Researchers measured Ca10(SiO4)3(SO4)3Cl2 (powder, hexagonal) and found that its unit cell is a = 9.669 Å, c = 6.853 Å.